Measured properties

| composition | Grüneisen parameter, lab-measured |
|---|---|
| NaAlSi2O6 (thermal Grüneisen parameter; approximate composition) | 1.06 |
| MgF2 (P42/mnm, rutile, using Hill average bulk modulus, 293 K) | 1.211 |
| LiF | 1.63 |
| Ni (at normal volume (V/V0 = 1)) | 1.91 |
| K | 1.27 |
| Ti (at normal volume (V/V0 = 1)) | 1.18 |
| InSb (high-temperature value) | 0.56 |
| MgAl2O4 (Fd-3m, spinel, natural, 999 K) | 1.28 |
| SiO2 (amorphous, vitreous, from measured expansivity and heat capacity, 70 K) | -0.208 |
| CdS (298 K) | 0.61 |
| Cu (298 K) | 1.9 |
| RbBr (Fm-3m, rock salt, 295 K) | 1.537 |